Laboratory data

LiGaO2 (orthorhombic, class 2mm) by measurement -> piezoelectric coefficient e33 0.9 C/m²
AlN (film, sputtered polycrystalline, c-axis textured) by measurement -> piezoelectric coefficient e33 1.6 C/m²